Experimental results

Pd0.929Al0.034Ru0.037 (fcc, annealed) by measurement -> Vickers hardness 158 kgf/mm²
MoB2 (P6/mmm, AlB2 type) by measurement -> Vickers hardness 2200 kgf/mm²